Reported measurements

composition	shear modulus (lab-measured) [GPa]
Au (Fm-3m, polycrystal, fcc, 298 K)	27.1
Al2O3 (ceramic, nominal 99.5% Al2O3, specific gravity 3.89, 298 K)	152
Ti	44
Si (along [110])	62
Ag (Fm-3m, fcc, 300 K)	26.4
Al (soft)	27.07
TiC (polycrystal, cubic, 293 K)	182
Fe (α, minimum over crystal directions)	60